Reported measurements

PdO | measured | band gap 1.0 eV
KClO4 (approximate value) | measured | band gap 6.0 eV
InSe (γ, direct, bulk) | measured | band gap 1.25 eV
Ga0.5In0.5P (film, CuPt-ordered, photoluminescence peak energy, CuPt-type ordered, photoluminescence, 4 K) | measured | band gap 1.85 eV
SnO2 (approximate value, undoped n-type) | measured | band gap 3.5 eV
PbTe (low temperature) | measured | band gap 0.19 eV
CuTlTe2 | measured | band gap 0.9 eV
InSb (F-43m, zinc-blende, Varshni fit extrapolated to 0 K, 0 K) | measured | band gap 0.23 eV
InSb (F-43m, sphalerite) | measured | band gap 0.16 eV
Cu2O (p-type) | measured | band gap 2.0 eV
ZnS (P63mc, wurtzite, direct, approximate) | measured | band gap 3.75 eV
BN (hexagonal, direct) | measured | band gap 5.8 eV